Experiment gives Pb (Murnaghan equation of state, 295 K) a bulk modulus of 40.9 GPa.
Experiment gives ZrV2O7 (β) a bulk modulus of 20.8 GPa.
Experiments find that W (bcc) has a bulk modulus of 310 GPa.
Experiments find that MgO (Fm-3m, periclase) has a bulk modulus of 163.93 GPa.
Experiments find that KF (carobbiite, isothermal) has a bulk modulus of 29.3 GPa.
Experiment gives K2SeBr6 a bulk modulus of 16.7 GPa.
Experiments find that Sn (white) has a bulk modulus of 55 GPa.
Experiment gives Ni a bulk modulus of 183.67 GPa.
Experiment gives Mg a bulk modulus of 36.1 GPa.
Experiment gives C (Fd-3m, polycrystal, diamond, adiabatic, polycrystalline average, 298 K) a bulk modulus of 443 GPa.
Experiment gives Ir (Fm-3m, fcc) a bulk modulus of 370 GPa.
Experiments find that NaF has a bulk modulus of 47.1 GPa.